Researchers measured TiC and found that its melting point is 3070 °C.

Researchers measured Mg2SiO4 and found that its melting point is 1900 °C.

When NiBr2 (CdCl2 type) is measured, the melting point is 963 °C.

Researchers measured CrCl2 (distorted rutile) and found that its melting point is 815 °C.

When Ga2Sr (congruent) is measured, the melting point is 1045 °C.

When LiGa(PO3)4 (orthorhombic, incongruent) is measured, the melting point is 655 °C.

Researchers measured Mg2Al4Si5O18 (cordierite, incongruent) and found that its melting point is 1460 °C.

Researchers measured ZrO2 (neutral atmosphere) and found that its melting point is 2690 °C.

Researchers measured PbWO4 (tetragonal) and found that its melting point is 1123 °C.

Researchers measured Ni (99.98% pure) and found that its melting point is 1455 °C.

Researchers measured Np(BH4)4 and found that its melting point is 14.2 °C.

Researchers measured Pu and found that its melting point is 641 °C.

When Nb2N is measured, the melting point is 2630 °C.

Researchers measured HSO3F (given as freezing point) and found that its melting point is -89 °C.

When CaMgSi2O6 (diopside, nitrogen gas thermometer scale) is measured, the melting point is 1391.2 °C.

Researchers measured NiAl2O4 and found that its melting point is 2100 °C.